| compound | formation enthalpy [kJ/mol], measured |
|---|---|
| HfN (298.15 K) | -374 |
| TaC0.936 (298 K) | -144 |
| P2O5 (298 K) | -1540 |
| HgI2 (red form, 298 K) | -105 |
| CaAl2SiO6 (C2/c, Ca-Tschermak clinopyroxene, 298 K) | -3280 |
| CrO3 (298 K) | -579 |
| Ce2O3 (P-3m1, A-type (hexagonal), 298.15 K) | -1820 |
| Ca2SiO4 (larnite, 298.15 K) | -2310 |
| Mg(ClO4)2 (298 K) | -590 |
| KClO4 (orthorhombic, 298 K) | -434 |
| NiO | -243 |
| Lu2O3 (298 K) | -1880 |